Laboratory data

formula	bond length (experimental) [Å]
Yb2Si2O7 (C2/m, type C (thortveitite), mean over YbO6 octahedron, for Yb-O)	2.24
HgTe (for Hg-Te)	2.8
Cs11O3 (P21/c, mean, Cs coordinated by three O, for Cs-O)	2.92
Mg2SiO4 (Pnma, forsterite, mean over M(1)O6 octahedron, for Mg-O)	2.101
Tl2Ba2CuO6 (I4/mmm, tetragonal Tl-2201, as-grown, non-superconducting, for Tl-O)	1.984
La (hcp, for La-La)	3.75
Sb (amorphous, for Sb-Sb)	2.87
ZnTe (for Zn-Te)	2.635
CaAl2Si2O8 (anorthite, mean of four bonds, tetrahedral Al site m000, for Al-O)	1.749
Ce7Pt3 (P63mc, Th7Fe3 type, minimum Ce-Ce spacing, for Ce-Ce)	3.49
Ni2P2O7 (P21/c, α, mean over five-coordinated metal site, for Ni-O, 298 K)	2.01
NH3OHCl (solid, mean, for N-H)	1.04